Values from experiment

Experiments find that Ca (heat of sublimation) has a cohesive energy of 178 kJ/mol. Experiments find that Ba (standard atomisation enthalpy at 298 K, 298 K) has a cohesive energy of 178 kJ/mol. Experiment gives B (sublimation enthalpy at 298 K, 298 K) a cohesive energy of 577.8 kJ/mol. Experiments find that Mn (standard sublimation enthalpy, 298 K) has a cohesive energy of 283.3 kJ/mol. Experiments find that CaO (standard enthalpy of atomisation, 298 K) has a cohesive energy of 1062.5 kJ/mol. Experiment gives Ar (Fm-3m, fcc, extrapolated to 0 K and zero pressure) a cohesive energy of 7.74 kJ/mol. Experiments find that Hf (standard enthalpy of atomization, 298 K) has a cohesive energy of 619 kJ/mol. Experiments find that Fe (enthalpy of atomization at room temperature, 298 K) has a cohesive energy of 415 kJ/mol.